Experiment gives Sn (grey, 298 K) an electron mobility of 0.3 m²/(V s). Experiments find that Sn (α, 300 K) has an electron mobility of 0.1 m²/(V s). Experiments find that GaP (293 K) has an electron mobility of 0.019 m²/(V s). Experiment gives Pb0.96Ge0.03Cr0.01Te (9.5e+18 carriers per cm³, n-type, Cr-doped, Hall, 4.2 K) an electron mobility of 1.5 m²/(V s). Experiments find that ZnS (highest observed, 300 K) has an electron mobility of 0.014 m²/(V s). Experiment gives AlAs (zincblende, 298 K) an electron mobility of 0.03 m²/(V s). Experiment gives (Cd0.7Zn0.28Mn0.02)3As2 (1e+18 carriers per cm³, probably low temperature, Hall) an electron mobility of 3.5 m²/(V s). Experiment gives In0.5Ga0.5As (In and Ga randomly arranged (disordered alloy), Hall, 50 K) an electron mobility of 5 m²/(V s). Experiment gives Bi0.95Sb0.05 (1.4e+17 carriers per cm³, undoped, single-ellipsoid tensor component mu22, along bisectrix, 80 K) an electron mobility of 1.2 m²/(V s). Experiments find that InSb (film, approximate, 298 K) has an electron mobility of 6 m²/(V s). Experiments find that CdTe (high-purity, zone refined, 300 K) has an electron mobility of 0.105 m²/(V s). Experiments find that HgSe (4e+18 carriers per cm³, Hall, 300 K) has an electron mobility of 0.6 m²/(V s). Experiments find that Si (pure, 300 K) has an electron mobility of 0.15 m²/(V s). Experiments find that InAs0.28Sb0.72 (polycrystal, n-type, 773 K) has an electron mobility of 0.7 m²/(V s). Experiment gives Bi (single-ellipsoid tensor component, tilt ignored, from galvanomagnetic data, along c, 300 K) an electron mobility of 1.9 m²/(V s). Experiments find that Bi (along bisectrix, 300 K) has an electron mobility of 0.08 m²/(V s). Experiments find that PbTe (77 K) has an electron mobility of 3 m²/(V s).